Values from experiment

| compound | density [g/cm³], measured |
|---|---|
| Cu0.903Zn0.097 (polycrystal, α (fcc), nominal composition, converted from wt% Zn) | 8.8 |